Experiments find that Fe4.9Cr2.1C3 (P63mc, M7C3 type, hexagonal, mean, primary carbide in cast iron, along c) has a Young's modulus of 348 GPa.
Experiments find that C (diamond, isotropic average) has a Young's modulus of 1141 GPa.
Experiment gives Ta2Be17 (1144 K) a Young's modulus of 276 GPa.
Experiment gives Fe (Im-3m, α (bcc), 293 K) a Young's modulus of 210.84 GPa.
Experiments find that SiO2 (quartz, mean isotropic value) has a Young's modulus of 90 GPa.
Experiment gives MgO (polycrystal, porosity 2%, 298 K) a Young's modulus of 295.2 GPa.
Experiments find that TaC0.994 (Fm-3m, polycrystal, B1, 298 K) has a Young's modulus of 537 GPa.
Experiments find that Si (along [111]) has a Young's modulus of 189 GPa.
Experiments find that Al2O3 (ceramic, 99% alumina, 298 K) has a Young's modulus of 400 GPa.
Experiments find that SiC (ceramic, commercial armor ceramic, density 3.15 g/cm3) has a Young's modulus of 410 GPa.
Experiments find that ZrO2 has a Young's modulus of 248 GPa.
Experiment gives Se (hexagonal, isotropic average of single-crystal elastic constants) a Young's modulus of 23.4 GPa.
Experiment gives Cu0.7Zn0.3 (70Cu-30Zn brass, 293 K) a Young's modulus of 100.6 GPa.
Experiments find that C (diamond, 298 K) has a Young's modulus of 1200 GPa.
Experiments find that Al (293 K) has a Young's modulus of 71.9 GPa.
Experiments find that (ZrO2)0.92(Y2O3)0.08 (cubic, fully dense, 298 K) has a Young's modulus of 220 GPa.
Experiments find that Ba (bcc) has a Young's modulus of 12.8 GPa.
Experiment gives MgO (Fm-3m, rock salt, 1373 K) a Young's modulus of 275 GPa.
Experiments find that Mo (bcc) has a Young's modulus of 338 GPa.
Experiments find that Pu (cast) has a Young's modulus of 96.5 GPa.
Experiments find that Cu (polycrystal, electrodeposited, sulfate bath without additives, as deposited) has a Young's modulus of 110 GPa.
Experiment gives Sn (polycrystal, Voigt-Reuss average from single-crystal constants, 300 K) a Young's modulus of 47.5 GPa.
Experiment gives SiC (ceramic, sintered plate, average of nine points) a Young's modulus of 390 GPa.
Experiments find that SiO2 (quartz, isotropic average) has a Young's modulus of 95.6 GPa.
Experiments find that MgO (polycrystal, cubic, polycrystal average from single-crystal data, 293 K) has a Young's modulus of 300 GPa.
Experiment gives C (amorphous, film, a-C, vacuum arc, 85-95% sp3) a Young's modulus of 500 GPa.
Experiments find that (ZrO2)0.972(Y2O3)0.028 (ceramic, sintered, density 5.853 g/cm3) has a Young's modulus of 201 GPa.
Experiments find that Ti (approximate, commercially pure) has a Young's modulus of 113 GPa.
Experiments find that SiC (ceramic, 99.99% pure) has a Young's modulus of 475 GPa.
Experiments find that Al2O3 (R-3c, alpha, ruby, 0.75% Cr2O3, 298 K) has a Young's modulus of 373 GPa.
Experiment gives BN (ceramic, α, hot-pressed, along perpendicular to hot-pressing direction, 298 K) a Young's modulus of 33.73 GPa.
Experiment gives Al2O3 (ceramic, dense sintered, <1% foreign phase) a Young's modulus of 380 GPa.